CoNb3S6 is a metal, with no bandgap.

What is the bandgap of MnSb2S4? It is 1.0 eV.